Values from experiment

Task: give the experimental result for Zr (Im-3m, bcc, at the alpha-beta transition point, 1143 K).
Answer: unit cell a = 3.61 Å

Task: give the experimental result for Yb (α, 298 K).
Answer: unit cell a = 5.485 Å

Q: What unit cell has been measured for Zn(MnO4)2(H2O)6 (H4_11 type)?
A: a = 15.61 Å, c = 5.24 Å.

Q: What unit cell has been measured for NaCrS2 (R-3m, α-NaFeO2 type, hexagonal axes)?
A: c = 19.44 Å.

Q: What unit cell has been measured for AgBr (Fm-3m, NaCl type)?
A: a = 5.78 Å.

Task: give the experimental result for Mg1.5Fe0.5Si2O6 (orthopyroxene).
Answer: unit cell a = 18.275 Å, b = 8.873 Å, c = 5.199 Å

Q: What unit cell has been measured for MoS2 (hexagonal)?
A: a = 3.15 Å, c = 12.3 Å.

Task: give the experimental result for Ca(Ni0.5Re0.5)O3 (orthorhombic perovskite).
Answer: unit cell a = 5.45 Å, b = 7.67 Å, c = 5.55 Å

Task: give the experimental result for Na3Sc2(PO4)3 (monoclinic).
Answer: unit cell a = 16.1 Å, b = 9.109 Å

Q: What unit cell has been measured for Sr6Nb4SnO18 (R-3m, 18R)?
A: a = 5.661 Å, c = 41.86 Å.

Q: What unit cell has been measured for IrGe4 (hexagonal)?
A: a = 6.211 Å, c = 7.772 Å.

Q: What unit cell has been measured for Ni0.75In0.16As0.09 (τ, cubic, average composition, quenched from 600 C)?
A: a = 5.844 Å.

Task: give the experimental result for VC0.97.
Answer: unit cell a = 4.166 Å

Q: What unit cell has been measured for MnTaF7(H2O)6 (powder, hexagonal, MnTiF6.6H2O type)?
A: a = 9.86 Å, c = 10.24 Å.

Task: give the experimental result for Al2O3 (hexagonal).
Answer: unit cell a = 4.756 Å, c = 12.989 Å

Q: What unit cell has been measured for Rb3Ti2Br9 (P63/mmc)?
A: a = 7.42 Å, c = 18.45 Å.

Q: What unit cell has been measured for CuInSe2 (I-42d, film, chalcopyrite, flash evaporated, Cu:In:Se 24.11:24.95:50.94)?
A: a = 5.785 Å.

Q: What unit cell has been measured for MgSiO3 (clinoenstatite)?
A: b = 8.86 Å.

Q: What unit cell has been measured for La2C3 (I-43d, D5c)?
A: a = 8.816 Å.

Task: give the experimental result for PuOCl (tetragonal).
Answer: unit cell a = 4.012 Å, c = 6.782 Å

Q: What unit cell has been measured for ZrSiO4 (I41/amd, zircon, metamict natural crystal, cell expanded by radiation damage)?
A: a = 6.708 Å, c = 6.09 Å.

Q: What unit cell has been measured for C (R-3m, graphite, rhombohedral (β))?
A: a = 2.46 Å, c = 10.1 Å.

Q: What unit cell has been measured for Fe0.497Co0.503 (Pm-3m, B2, 298 K)?
A: a = 2.857 Å.

Q: What unit cell has been measured for BaUO3 (perovskite, cubic or pseudocubic cell)?
A: a = 4.4 Å.

Task: give the experimental result for NaCrS2 (R-3m, caswellsilverite).
Answer: unit cell a = 3.541 Å, c = 19.35 Å

Q: What unit cell has been measured for Fe2TiO4 (spinel)?
A: a = 8.521 Å.

Q: What unit cell has been measured for Ba2Li3(PO3)7 (P21/a setting)?
A: a = 18.014 Å, b = 8.535 Å, c = 11.584 Å.

Task: give the experimental result for NiO (Fm-3m, rock salt).
Answer: unit cell a = 4.178 Å

Task: give the experimental result for ZrSi2 (orthorhombic).
Answer: unit cell a = 3.698 Å

Task: give the experimental result for GeF4 (I-43m, cubic, 213 K).
Answer: unit cell a = 5.485 Å

Task: give the experimental result for Zn2Mn4O8(H2O) (I41/amd, hydrohetaerolite).
Answer: unit cell a = 5.735 Å, c = 9.005 Å

Task: give the experimental result for Ca2B5O8(OH)2Cl (parahilgardite).
Answer: unit cell a = 6.31 Å, b = 6.484 Å, c = 17.5 Å